Reported measurements

Q: What electronic permittivity has been measured for KAlSi3O8 (orthoclase, var. adularia, at optical frequencies, along c)?
A: 2.34.

Task: give the experimental result for Cu2O (Pn-3m, cuprite).
Answer: electronic permittivity 6.46

Task: give the experimental result for CuCl (γ).
Answer: electronic permittivity 3.6

Task: give the experimental result for TlBr (low temperature).
Answer: electronic permittivity 5.64

Q: What electronic permittivity has been measured for MnO?
A: 4.3.

Q: What electronic permittivity has been measured for MoTe2 (P63/mmc, 2H, derived from reflectance at 1.6 um, liquid-nitrogen temperature, along c, 77 K)?
A: 8.4.

Task: give the experimental result for MnO (298 K).
Answer: electronic permittivity 4.47

Task: give the experimental result for SnTe (1.3e+20 carriers per cm³, p-type, 300 K).
Answer: electronic permittivity 53